Experimental results

composition, source, isomer shift [mm/s]
"FeTiO3 (R-3, ilmenite, relative to alpha-Fe, for Fe, 300 K)", lab-measured, 1.08
"Y2BaZnO5 (powder, against alpha-Fe; dilute Fe dopant, signal of 48% area, for Fe)", lab-measured, 0.15
"Fe9O3(Si6O17)(OH)5 (P21/c, deerite, vs alpha-Fe; Fe2+ doublet with splitting 2.53; natural sample, minor Mg, Al, for Fe, 77 K)", lab-measured, 1.31
"Fe4(Fe(CN)6)3 (Prussian Blue, relative to iron metal; Fe(III) site, N and water coordinated; hydrated, for Fe, 78 K)", lab-measured, 0.49
"FeN0.099 (austenite (fcc), vs α-Fe at RT; Fe with 2 N neighbours at 180°; random-structure fit, for Fe)", lab-measured, 0.2
"TiFe (Pm-3m, CsCl type, relative to alpha-Fe, for Fe)", lab-measured, -0.14
"FeF2 (P42/mnm, rutile, relative to Fe metal, for Fe, 298 K)", lab-measured, 1.37
"CsAuI3 (I4/mmm, distorted perovskite, Au(III) site, relative to metallic gold, for Au)", lab-measured, 1.71